By experiment, one obtains for AlAs (at 980 nm) a refractive index of 3. Measurements on MnGeO3 (Pbca, at 589 nm, orthopyroxene (enstatite type), middle principal value) yield a refractive index of 1.8. Measurements on SiO2 (amorphous, at 65.26 nm, glass) yield a refractive index of 0.9. Measurements on YAlO3 (laser crystal, along b) yield a refractive index of 1.9. By experiment, one obtains for PbWO4 (I41/a, at 589 nm, stolzite, along c) a refractive index of 2.2. By experiment, one obtains for BeAl2O4 (at 750 nm, Cr-doped (alexandrite), along b) a refractive index of 1.7. Measurements on K4Pu(SO4)4(H2O)2 (at 589 nm, middle principal value) yield a refractive index of 1.5. By experiment, one obtains for CaFeSi2O6 (at 589 nm, hedenbergite, greatest principal value) a refractive index of 1.8. By experiment, one obtains for UO2(NO3)2(H2O)6 (at 589 nm, middle principal value) a refractive index of 1.5. Measurements on GaP (at 545 nm, 300 K) yield a refractive index of 3.5. By experiment, one obtains for S (optical frequencies) a refractive index of 2. By experiment, one obtains for Na0.8Ca0.2Al1.2Si2.8O8 (at 589 nm, oligoclase (plagioclase, triclinic), greatest principal value) a refractive index of 1.5. By experiment, one obtains for YVO4 (at 1064 nm, Nd-doped laser crystal, along c) a refractive index of 2.2. By experiment, one obtains for AgBr a refractive index of 2.2. Measurements on Na2PtF6 (least principal value) yield a refractive index of 1.4. By experiment, one obtains for BeAl2O4 (Pnma, at 589 nm, chrysoberyl, Cr-doped, middle principal value) a refractive index of 1.7. By experiment, one obtains for P4O10 (at 589 nm, hexagonal (H form), along c) a refractive index of 1.5. By experiment, one obtains for TiO2 (film, at 600 nm, substrate at 350 C) a refractive index of 2.5. Measurements on LiNbO3 (5% MgO-doped, along c) yield a refractive index of 2.1. Measurements on MnSiO3 (at 589 nm, rhodonite) yield a refractive index of 1.7. Measurements on K2PtCl6 (at 577 nm, 298 K) yield a refractive index of 1.8. By experiment, one obtains for Al3(OH)3(PO4)2(H2O)5 (at 589 nm, wavellite, varies between samples, middle principal value) a refractive index of 1.5. By experiment, one obtains for Cu (film, at 600 nm, thin film deposited in vacuum) a refractive index of 0.19. Measurements on SnO2 (at 589 nm, cassiterite, least principal value) yield a refractive index of 2.